{"formula": "TlTiOPO4", "source": "measured", "density [g/cm³]": 5.4}
{"formula": "CaAl2O4 (298 K)", "source": "measured", "density [g/cm³]": 3}